Experimental results

- Cs2TeBr6 (160 K): unit cell (experimental) a = 10.873 Å
- CaMnFe2Fe2(PO4)4(OH)2(H2O)8 (jahnsite-(CaMnFe)): unit cell (experimental) a = 15.01 Å, b = 7.15 Å, c = 9.87 Å
- TaPt2 (oC12): unit cell (experimental) a = 8.403 Å, b = 4.785 Å, c = 4.744 Å
- CsHgBr3 (perovskite, cubic or pseudocubic cell): unit cell (experimental) a = 5.78 Å
- WB2 (P63/mmc, hexagonal): unit cell (experimental) a = 2.983 Å, c = 13.879 Å
- Y3FeB7 (Y3FeB7 type, 298 K): unit cell (experimental) a = 3.423 Å
- CdCe6Si2S14 (hexagonal): unit cell (experimental) a = 10.225 Å
- O (α, below -249.283 C): unit cell (experimental) a = 5.403 Å, b = 3.429 Å, c = 5.086 Å
- Al5Fe (monoclinic AlxFe, metastable phase, x = 5 to 5.5): unit cell (experimental) a = 21.6 Å, b = 9.3 Å, c = 9.05 Å
- K0.67TaS2 (powder, ζ, alkali content x approximately 2/3): unit cell (experimental) a = 3.332 Å, c = 16.2 Å
- Sr1.5PMo12O40(H2O)29 (Fd-3m, cubic, structure type B): unit cell (experimental) a = 23.1 Å
- InN (hexagonal): unit cell (experimental) a = 3.548 Å